composition	core-level binding energy (experimental) [eV]
S (2p3/2, for S)	163
Tl2O (2s, C1s at 285.0 eV, for O)	22.2
YF3 (3p3/2, for Y)	302
Gd (5p3/2, for Gd)	20